Values from experiment

Zr2O(PO4)2 (powder, β, along c, 298 to 1273 K) | lab-measured | linear thermal expansion coefficient 4.3 10⁻⁶/K
Cu (373 K) | lab-measured | linear thermal expansion coefficient 17.4 10⁻⁶/K
Bi12GeO20 (cubic) | lab-measured | linear thermal expansion coefficient 16.8 10⁻⁶/K
TiO2 (ceramic) | lab-measured | linear thermal expansion coefficient 9.4 10⁻⁶/K
SiC (ceramic, α, hot pressed, 99.35% dense, 1-2 wt% Al, 298 to 1523 K) | lab-measured | linear thermal expansion coefficient 4.73 10⁻⁶/K
W (293 to 473 K) | lab-measured | linear thermal expansion coefficient 4.4 10⁻⁶/K
SiC (β, whisker) | lab-measured | linear thermal expansion coefficient 4.7 10⁻⁶/K
BN (F-43m, zincblende, 273 to 673 K) | lab-measured | linear thermal expansion coefficient 3.5 10⁻⁶/K
TiO2 (polycrystal, 273 to 1273 K) | lab-measured | linear thermal expansion coefficient 8.98 10⁻⁶/K
Be (hexagonal) | lab-measured | linear thermal expansion coefficient 11.6 10⁻⁶/K
Mo (373 K) | lab-measured | linear thermal expansion coefficient 5 10⁻⁶/K
Al2O3 (sapphire) | lab-measured | linear thermal expansion coefficient 8.3 10⁻⁶/K
BeO (ceramic, 97% dense, 298 to 1273 K) | lab-measured | linear thermal expansion coefficient 9 10⁻⁶/K
Cd (in the basal plane, 100 K) | lab-measured | linear thermal expansion coefficient 10.6 10⁻⁶/K
Zn (along c, 293 K) | lab-measured | linear thermal expansion coefficient 57.4 10⁻⁶/K
Nb (2300 K) | lab-measured | linear thermal expansion coefficient 10.1 10⁻⁶/K
Yb2O3 (Ia-3, C-type rare earth, approximate, common value for several rare-earth oxides, 298 to 933 K) | lab-measured | linear thermal expansion coefficient 8.1 10⁻⁶/K
Pb (400 K) | lab-measured | linear thermal expansion coefficient 29.63 10⁻⁶/K
Al2O3 (R-3c, α (sapphire), along c) | lab-measured | linear thermal expansion coefficient 5.4 10⁻⁶/K
La0.4Sr0.6CoO3 (ceramic, perovskite, in air, oxygen-deficient (3-delta), 303 to 1273 K) | lab-measured | linear thermal expansion coefficient 25.1 10⁻⁶/K
H2O (P63/mmc, ice Ih, 273 K) | lab-measured | linear thermal expansion coefficient 56 10⁻⁶/K
Te (along c) | lab-measured | linear thermal expansion coefficient -2.3 10⁻⁶/K
GaP (F-43m, zinc blende) | lab-measured | linear thermal expansion coefficient 4.65 10⁻⁶/K
InN (P63mc, wurtzite, along c, 300 K) | lab-measured | linear thermal expansion coefficient 2.9 10⁻⁶/K
LaAlO3 (298 K) | lab-measured | linear thermal expansion coefficient 9 10⁻⁶/K
Cu (electrolytic conductor grade) | lab-measured | linear thermal expansion coefficient 17 10⁻⁶/K
W (polycrystal, 293 K) | lab-measured | linear thermal expansion coefficient 4.266 10⁻⁶/K
TiO (Fm-3m, halite type) | lab-measured | linear thermal expansion coefficient 9.19 10⁻⁶/K
U (Im-3m, γ, bcc, 1045 to 1173 K) | lab-measured | linear thermal expansion coefficient 21.9 10⁻⁶/K
Al2O3 (R-3c, α, mean up to 600 C) | lab-measured | linear thermal expansion coefficient 8.6 10⁻⁶/K
Yb2W3O12 (along c, 473 to 1073 K) | lab-measured | linear thermal expansion coefficient -6.41 10⁻⁶/K
W (Im-3m, bcc, 1300 K) | lab-measured | linear thermal expansion coefficient 5.2 10⁻⁶/K